{"formula": "AlPO4 (AlPO4-17, average linear, anisotropic material, 18 to 300 K)", "source": "lab-measured", "linear thermal expansion coefficient [10⁻⁶/K]": -11.7}
{"formula": "AlN (ceramic, mean value, range unclear)", "source": "lab-measured", "linear thermal expansion coefficient [10⁻⁶/K]": 4}
{"formula": "Be3Al2Si6O18 (ceramic, beryl, average)", "source": "lab-measured", "linear thermal expansion coefficient [10⁻⁶/K]": 2}
{"formula": "Y3Al5O12 (approximate)", "source": "lab-measured", "linear thermal expansion coefficient [10⁻⁶/K]": 8}
{"formula": "La0.7Sr0.2FeO3 (ceramic, perovskite, oxygen-deficient (3-delta), 298 to 1273 K)", "source": "lab-measured", "linear thermal expansion coefficient [10⁻⁶/K]": 10}
{"formula": "SiO2 (amorphous, sintered fused silica ceramic)", "source": "lab-measured", "linear thermal expansion coefficient [10⁻⁶/K]": 0.54}
{"formula": "Eu (Im-3m, bcc, approximate, mean, 73 to 1053 K)", "source": "lab-measured", "linear thermal expansion coefficient [10⁻⁶/K]": 26}
{"formula": "Si3N4 (mean, 293 to 973 K)", "source": "lab-measured", "linear thermal expansion coefficient [10⁻⁶/K]": 3.2}
{"formula": "Ti3SiC2 (along c)", "source": "lab-measured", "linear thermal expansion coefficient [10⁻⁶/K]": 9.3}
{"formula": "SiO2 (amorphous, fused silica, Corning 7940 fused silica, 273 to 573 K)", "source": "lab-measured", "linear thermal expansion coefficient [10⁻⁶/K]": 0.55}
{"formula": "CrB2 (293 to 1373 K)", "source": "lab-measured", "linear thermal expansion coefficient [10⁻⁶/K]": 11.1}
{"formula": "MoSi2", "source": "lab-measured", "linear thermal expansion coefficient [10⁻⁶/K]": 8.12}
{"formula": "K2SO4 (H1_6 type, along a)", "source": "lab-measured", "linear thermal expansion coefficient [10⁻⁶/K]": 36}
{"formula": "Cu (commercially pure)", "source": "lab-measured", "linear thermal expansion coefficient [10⁻⁶/K]": 16.7}
{"formula": "Bi2Sr2CaCu2O8 (Bi2212, in the basal plane, 293 K)", "source": "lab-measured", "linear thermal expansion coefficient [10⁻⁶/K]": 8.3}
{"formula": "Ca(OH)2 (in the basal plane, 293 to 373 K)", "source": "lab-measured", "linear thermal expansion coefficient [10⁻⁶/K]": 9.8}
{"formula": "Ba8Rh2.4Si43.6 (Pm-3n, type-I clathrate, 100 to 300 K)", "source": "lab-measured", "linear thermal expansion coefficient [10⁻⁶/K]": 7.3}
{"formula": "Ge (Fd-3m, diamond, 300 to 800 K)", "source": "lab-measured", "linear thermal expansion coefficient [10⁻⁶/K]": 6.9}
{"formula": "Mn3Cu0.5Ge0.5N (antiperovskite, approximate, x about 0.5, magnetovolume effect, 270 to 350 K)", "source": "lab-measured", "linear thermal expansion coefficient [10⁻⁶/K]": -20}
{"formula": "Al2O3 (hexagonal)", "source": "lab-measured", "linear thermal expansion coefficient [10⁻⁶/K]": 9}
{"formula": "Fe (255 to 373 K)", "source": "lab-measured", "linear thermal expansion coefficient [10⁻⁶/K]": 11.4}
{"formula": "Ni (99.98% pure, 294 to 811 K)", "source": "lab-measured", "linear thermal expansion coefficient [10⁻⁶/K]": 15.5}
{"formula": "Zr2(MoO4)(PO4)2 (orthorhombic, Sc2W3O12 type, along a, 122 to 400 K)", "source": "lab-measured", "linear thermal expansion coefficient [10⁻⁶/K]": -8.35}
{"formula": "MgMn2O4 (spinel, 1073 K)", "source": "lab-measured", "linear thermal expansion coefficient [10⁻⁶/K]": 8.7}
{"formula": "Zn (commercial purity, 298 K)", "source": "lab-measured", "linear thermal expansion coefficient [10⁻⁶/K]": 32.5}
{"formula": "Hf (293 to 373 K)", "source": "lab-measured", "linear thermal expansion coefficient [10⁻⁶/K]": 6.6}
{"formula": "RbI (Fm-3m, NaCl type)", "source": "lab-measured", "linear thermal expansion coefficient [10⁻⁶/K]": 40.7}
{"formula": "AlN (ceramic, technical ceramic, density 3.0 g/cm3)", "source": "lab-measured", "linear thermal expansion coefficient [10⁻⁶/K]": 5}
{"formula": "SiO2 (amorphous, type I silica glass, 273 to 1273 K)", "source": "lab-measured", "linear thermal expansion coefficient [10⁻⁶/K]": 0.455}
{"formula": "Ba8Ag5Ge41 (clathrate type I, 150 to 300 K)", "source": "lab-measured", "linear thermal expansion coefficient [10⁻⁶/K]": 11.56}
{"formula": "Ni (873 K)", "source": "lab-measured", "linear thermal expansion coefficient [10⁻⁶/K]": 17.44}
{"formula": "NaCl (Fm-3m, 300 K)", "source": "lab-measured", "linear thermal expansion coefficient [10⁻⁶/K]": 41.1}